Experiments find that MnAl6 (Cmcm, contains slight Zn, Zn0.03Mn0.96Al6) has a density of 3.3 g/cm³.
Experiment gives Al2SiO5 (Pnma, sillimanite, given as specific gravity) a density of 3.2 g/cm³.
Experiment gives ZnI2 (298 K) a density of 4.7 g/cm³.
Experiments find that Sr0.98AlEu0.02Si4N7 (α, orthorhombic, calculated from lattice parameters) has a density of 3.5 g/cm³.